Experimental results

Measurements on Mg2SiO4 (β, 298 K) yield a density of 3.47 g/cm³.